Laboratory data

GaSb (purest available material, drift, 300 K) | measured | electron mobility 3750 cm²/(V s)
InAs (film, 1.4e+18 carriers per cm³, n-type, MBE heterostructure on semi-insulating GaAs) | measured | electron mobility 8846 cm²/(V s)
CdS (P63mc, wurtzite, 300 K) | measured | electron mobility 210 cm²/(V s)
SiO2 (amorphous, vitreous, approximate value) | measured | electron mobility 20 cm²/(V s)
Si (Fd-3m, diamond, drift, 300 K) | measured | electron mobility 1450 cm²/(V s)
Se (hexagonal, 298 K) | measured | electron mobility 1 cm²/(V s)
Cu (Hall, 298 K) | measured | electron mobility 33 cm²/(V s)
SiC (P63mc, 1.7e+17 carriers per cm³, 6H, N-doped, modified Lely grown, Hall) | measured | electron mobility 300 cm²/(V s)
Si (2.9e+16 carriers per cm³, majority carriers, n-type Czochralski, dopant-compensated) | measured | electron mobility 746 cm²/(V s)
In2O3 (film, 9.2e+20 carriers per cm³, Sn-doped (ITO), sputtered at 10 mTorr) | measured | electron mobility 40 cm²/(V s)
PbTe0.99965I0.00035 (polycrystal, 5.4e+18 carriers per cm³, n-type, spark plasma sintered, Hall, 300 K) | measured | electron mobility 1180 cm²/(V s)
Al0.75Ga0.25N (film, 9.5e+18 carriers per cm³, n-type, Si-doped) | measured | electron mobility 21.1 cm²/(V s)